Values from experiment

By experiment, one obtains for Na2Mg3Al2Si8O22(OH)2 (glaucophane) a density of 3.1 g/cm³.

Measurements on Ni (0 K) yield a density of 8.968 g/cm³.